According to lab measurements, NdBa2Cu3O6.85 (Pmmm, orthorhombic, Cu(2)-O(3), in CuO2 sheet along a, for Cu-O) has a bond length of 1.95 Å. According to lab measurements, Na2SnF6 (for Sn-F) has a bond length of 1.96 Å. In the laboratory, HSO3F (P212121, shortest S-O, to O3, for S-O, 123 K) shows a bond length of 1.412 Å. In the laboratory, AlN (for Al-N) shows a bond length of 1.892 Å.